## Mo (design value, probably elevated)
Lab-measured results
linear thermal expansion coefficient: 5.6 10⁻⁶/K

## Al2O3 (along c, 273 to 1200 K)
Lab-measured results
linear thermal expansion coefficient: 8.65 10⁻⁶/K

## SiO2 (amorphous, mean value)
Lab-measured results
linear thermal expansion coefficient: 0.5 10⁻⁶/K

## HfV2O7 (film, cubic, 293 to 393 K)
Lab-measured results
linear thermal expansion coefficient: 28 10⁻⁶/K